Experimental results

Experiment gives Fe3B a Curie temperature of 783 K.
Experiment gives MgRh1.5Fe0.5O4 (Fd-3m, polycrystal, spinel) a Curie temperature of 75 K.
Experiment gives La0.6Sr0.2Ba0.2MnO3 a Curie temperature of 354 K.
Experiments find that Co2TiSn has a Curie temperature of 364 K.
Experiments find that GdRh has a Curie temperature of 19.93 K.
Experiments find that Dy (ferromagnetic to helical antiferromagnetic transition) has a Curie temperature of 85 K.
Experiments find that Gd3Fe5O12 (Ia-3d, garnet, measured on garnet-perovskite mixture) has a Curie temperature of 570 K.
Experiment gives SrFe12O19 (magnetoplumbite (M-type)) a Curie temperature of 733 K.
Experiments find that CsFeF3 (hexagonal, ferrimagnetic ordering) has a Curie temperature of 62 K.
Experiments find that GdCo10Fe2B6 (R-3m) has a Curie temperature of 128 K.
Experiment gives Fe4N (fcc) a Curie temperature of 761 K.
Experiment gives EuO a Curie temperature of 71 K.
Experiment gives VBO3 a Curie temperature of 32.5 K.
Experiment gives Co54Ni21Si15B10 (amorphous, melt-spun ribbon, nominal composition) a Curie temperature of 414.2 K.
Experiments find that Fe (bcc) has a Curie temperature of 1043 K.
Experiments find that MnAs (approximate) has a Curie temperature of 310 K.
Experiments find that La1.2Sr1.5Ca0.3Mn1.99Fe0.01O7 (3D ferromagnetic ordering) has a Curie temperature of 70 K.
Experiments find that DyCo4B has a Curie temperature of 420 K.
Experiments find that Tb3Fe5O12 (Ia-3d, garnet, ferrimagnetic ordering temperature, printed as TN) has a Curie temperature of 568 K.
Experiments find that Fe2MnSi (Fm-3m, L2_1 Heusler, approximate; further transition to phase with antiferromagnetic components near 60 K) has a Curie temperature of 230 K.
Experiments find that Co2HfGa (Fm-3m, L2_1) has a Curie temperature of 186 K.
Experiment gives Ni44Co6Mn40Sn10 (austenite, austenite phase, above martensitic transformation near 390 K) a Curie temperature of 440 K.
Experiment gives NdFe11TiN0.8 (I4/mmm, ThMn12 type) a Curie temperature of 740 K.
Experiment gives MnSi (P213, film, B20, on Si(100), flash-lamp annealed, parasitic MnSi1.7 present, helimagnetic order) a Curie temperature of 43 K.